Laboratory data

According to lab measurements, TlBr (298 K) has a density of 7.5 g/cm³.

According to lab measurements, RbCd4Ga5Se12 (rhombohedral, hexagonal axes, from X-ray cell) has a density of 5.2 g/cm³.

In the laboratory, KIn(OH)PO4 (orthorhombic, calculated from X-ray cell) shows a density of 3.6 g/cm³.

In the laboratory, TlGaGeS4 (orthorhombic, calculated from X-ray cell) shows a density of 4.5 g/cm³.

In the laboratory, Ag (native silver) shows a density of 10 g/cm³.

According to lab measurements, Mg3Si2O5(OH)4 (C2/m, clinochrysotile 2Mcl, calculated from X-ray cell) has a density of 2.6 g/cm³.

According to lab measurements, Mg7SiB2N8 (low-pressure modification) has a density of 2.6 g/cm³.

In the laboratory, HfC (theoretical (X-ray) density) shows a density of 13 g/cm³.

In the laboratory, SiC (P63mc, 6H, theoretical full density) shows a density of 3.2 g/cm³.

According to lab measurements, CsZnNdTe3 (orthorhombic, calculated from X-ray cell, 153 K) has a density of 5.5 g/cm³.

In the laboratory, ZrC (cubic, 298 K) shows a density of 6.6 g/cm³.

In the laboratory, CaSiO3 (pseudowollastonite, 298 K) shows a density of 2.9 g/cm³.

According to lab measurements, Ni0.914Sn0.086 (furnace-cooled from 1273 K, 293 K) has a density of 8.9 g/cm³.

In the laboratory, Rb2ThO3 (cubic, theoretical (X-ray) density) shows a density of 6.1 g/cm³.

According to lab measurements, Na (Im-3m, bcc, 273 K) has a density of 0.97 g/cm³.

In the laboratory, Sn (grey, cubic, 298 K) shows a density of 5.8 g/cm³.

In the laboratory, Zr(HPO4)2(H2O)2 (γ) shows a density of 2.4 g/cm³.

In the laboratory, N4S4 (291 K) shows a density of 2.2 g/cm³.

In the laboratory, Ca3(PO4)2 (R-3m, powder, γ (tuite structure), synthetic, X-ray density) shows a density of 3.5 g/cm³.

According to lab measurements, GaN (P63mc, wurtzite) has a density of 6.1 g/cm³.

In the laboratory, YNi5 (P6/mmm, CaCu5 type, X-ray density from lattice constants) shows a density of 7.8 g/cm³.

In the laboratory, Cd (solid at the melting point, 591 K) shows a density of 8.4 g/cm³.

According to lab measurements, Cu3AsS4 (enargite, from specific gravity) has a density of 4.5 g/cm³.

In the laboratory, SrCO3 (Pnma, strontianite, aragonite type) shows a density of 3.8 g/cm³.

In the laboratory, EuO shows a density of 8.2 g/cm³.

According to lab measurements, NaFe3Al6B3Si6O27(OH)4 (R3m, schorl (tourmaline), 298 K) has a density of 3.3 g/cm³.

According to lab measurements, Pd0.603Ag0.397 (from specific gravity) has a density of 12 g/cm³.

According to lab measurements, BeB2 (theoretical density) has a density of 2.4 g/cm³.

In the laboratory, Y (P63/mmc, hcp, 298 K) shows a density of 4.5 g/cm³.

According to lab measurements, ZnLa2Te4 (calculated X-ray density) has a density of 6.3 g/cm³.

In the laboratory, MnWO4 (P2/c, huebnerite) shows a density of 7.2 g/cm³.

According to lab measurements, Zn (listed as specific gravity) has a density of 7.1 g/cm³.